GdTe (cubic) | lab-measured | resistivity 700 μΩ cm
Fe0.990Ni0.010 (99 wt% Fe, 400 K) | lab-measured | resistivity 18.7 μΩ cm
Be (hcp, 293 K) | lab-measured | resistivity 4.2 μΩ cm
Fe0.5Mn0.5 (film, γ (fcc), sputter-deposited on glass, annealed at 240 C, 298 K) | lab-measured | resistivity 130 μΩ cm
Pb (printed as conductivity) | lab-measured | resistivity 20.8 μΩ cm
Ag (conductivity, 300 K) | lab-measured | resistivity 1.62 μΩ cm
Na (293 K) | lab-measured | resistivity 4.926 μΩ cm
Mo17O47 (metallic phase above 110 K transition, 300 K) | lab-measured | resistivity 4000 μΩ cm
NaCo2O4 (anisotropic layered crystal, 298 K) | lab-measured | resistivity 200 μΩ cm
Cu (bulk, 293 K) | lab-measured | resistivity 1.67 μΩ cm
CoFeNiCrPd (fcc, 300 K) | lab-measured | resistivity 134 μΩ cm
TbB4 (ceramic, sintered, corrected for 22-30% porosity, 298 K) | lab-measured | resistivity 32 μΩ cm
Ni | lab-measured | resistivity 6.8966 μΩ cm
U (298 K) | lab-measured | resistivity 30.3 μΩ cm
Ni (800 K) | lab-measured | resistivity 34.8 μΩ cm
ZrC (298 K) | lab-measured | resistivity 50 μΩ cm
Au0.265Pd0.735 (40 wt% Au, 273 K) | lab-measured | resistivity 24.65 μΩ cm
Pd (film, electrodeposited from tetraamino nitrate bath, 273 K) | lab-measured | resistivity 10.7 μΩ cm
Nb (99.2 wt% Nb, 0.3 wt% Ta, 298 K) | lab-measured | resistivity 16.4 μΩ cm
Ti (film, CMOS thermistor thin film, 300 K) | lab-measured | resistivity 120 μΩ cm
Ti4O7 | lab-measured | resistivity 6000 μΩ cm
Ru (conductivity, 298 K) | lab-measured | resistivity 6.6667 μΩ cm
W (573.2 K) | lab-measured | resistivity 12.3 μΩ cm
Mg (polycrystal, 700 K) | lab-measured | resistivity 11.11 μΩ cm
CeSi (293 K) | lab-measured | resistivity 127 μΩ cm
Cu (polycrystal, soft-drawn (annealed) conductor copper, 293 K) | lab-measured | resistivity 1.72 μΩ cm
Zr (P63/mmc, hcp, commercially pure (unalloyed reactor grade and grade 702), 293 K) | lab-measured | resistivity 39.7 μΩ cm
NbCoSb (F-43m, polycrystal, 6e+21 carriers per cm³, half-Heusler, hot pressed at 1000 C, 94% dense, 298 K) | lab-measured | resistivity 285 μΩ cm
Bi (listed as dc conductivity, 298 K) | lab-measured | resistivity 115 μΩ cm
Nd (298 K) | lab-measured | resistivity 64.1 μΩ cm
Cu (soft (annealed), 293 K) | lab-measured | resistivity 1.68 μΩ cm
In (ideal, residual resistivity subtracted, 150 K) | lab-measured | resistivity 3.84 μΩ cm